The forbidden gap in As amounts to 0.3 eV. BaFe2As2 is metallic, so its forbidden gap is 0 eV. As2O3 (E_g = 4.0 eV) is a wide-gap material. V2AsC is a metallic conductor, and has no forbidden gap.